Experimental results

Ca1.46AlSi0.55O6H3.78 (Ia-3d, katoite hydrogarnet) by measurement -> unit cell a = 12.27 Å
RbCa2Ta3O10 (Dion-Jacobson n=3) by measurement -> unit cell a = 3.857 Å, c = 15.044 Å
Ta5Ge3 (I4/mcm, β, Mo5Si3 type) by measurement -> unit cell a = 10.01 Å, c = 5.15 Å
KNa3Al4Si4O16 (P63, nepheline) by measurement -> unit cell a = 10.05 Å, c = 8.38 Å